## Cu3AsS4 (Pmn21, enargite)
Experimental results
band gap: 1.28 eV

## ZnSiP2 (I-42d, pseudodirect, possibly indirect or defect-related; E perpendicular to c, absorption, 77 K)
Experimental results
band gap: 2.13 eV